## Er2PtSi3 (Fddd, polycrystal, Ba2LiSi3 type, re-enters spin-glass state at 2.4 K)
Measured results
Néel temperature: 5.4 K

## K2IrCl6
Measured results
Néel temperature: 3.01 K

## Ho (P63/mmc, hcp)
Measured results
Néel temperature: 133 K

## Gd2O2Bi (polycrystal)
Measured results
Néel temperature: 10.1 K

## FeCl2(H2O)2
Measured results
Néel temperature: 22.3 K

## CaLaFeO4 (K2NiF4 type)
Measured results
Néel temperature: 370 K

## Na0.82CoO2 (γ, magnetic transition, about 100% volume fraction, nominal composition)
Measured results
Néel temperature: 20 K

## GdBa2Cu3O7 (ordering of Gd sublattice, superconducting compound)
Measured results
Néel temperature: 2.23 K

## KFe1.5Se2 (122 structure, rhombic Fe-vacancy order, approximate; stripe order, phase in semiconducting K0.85Fe1.54Se2)
Measured results
Néel temperature: 280 K

## HoRu2Ge2
Measured results
Néel temperature: 20 K

## TmMnO3 (hexagonal YMnO3 type, approximate)
Measured results
Néel temperature: 86 K

## CoO
Measured results
Néel temperature: 289.3 K

## V2O3 (first-order, coincides with monoclinic-rhombohedral metal-insulator transition)
Measured results
Néel temperature: 150 K

## Gd2S3 (Pnma, α)
Measured results
Néel temperature: 9.9 K

## La0.2Sr0.8MnO3 (approximate, C-type antiferromagnet, cubic to tetragonal transition)
Measured results
Néel temperature: 265 K

## Co3O4 (Fd-3m, spinel)
Measured results
Néel temperature: 33 K

## LuCrO3
Measured results
Néel temperature: 111 K

## NiO (bulk)
Measured results
Néel temperature: 530 K

## PrCo2Ge2 (I4/mmm)
Measured results
Néel temperature: 28 K

## YFe0.25Cr0.75O3 (powder, orthorhombic perovskite)
Measured results
Néel temperature: 153 K

## CoO (rock-salt)
Measured results
Néel temperature: 289 K

## UAs (Fm-3m, rocksalt, first-order, to type-I antiferromagnet)
Measured results
Néel temperature: 125 K

## Cr0.94Rh0.06
Measured results
Néel temperature: 560 K

## YbMnO3 (perovskite)
Measured results
Néel temperature: 43 K

## Na0.40MnO2 (approximate)
Measured results
Néel temperature: 25 K

## Mn3GaN (Pm-3m, cubic)
Measured results
Néel temperature: 298 K

## DyAsO4
Measured results
Néel temperature: 2.44 K

## La0.5Sr1.5MnO4 (K2NiF4 type)
Measured results
Néel temperature: 110 K

## FeTiO3 (R-3, ilmenite, approximate)
Measured results
Néel temperature: 57 K

## HoB6
Measured results
Néel temperature: 6.4 K

## CrAs (Pnma, MnP type, first-order transition to double-helical order)
Measured results
Néel temperature: 270 K

## FeO(OH) (C2/m, akaganeite (β))
Measured results
Néel temperature: 295 K